{"formula": "Ti (α, 298 K)", "source": "measured", "standard entropy [cal/(mol K)]": 7.334}
{"formula": "Zn (298 K)", "source": "measured", "standard entropy [cal/(mol K)]": 9.83}
{"formula": "FeSiO3 (298 K)", "source": "measured", "standard entropy [cal/(mol K)]": 23}
{"formula": "Pb (298 K)", "source": "measured", "standard entropy [cal/(mol K)]": 15.5}